Values from experiment

According to lab measurements, Ni ((100) face, initial heat, low coverage, for H2) has a heat of adsorption of 95 kJ/mol.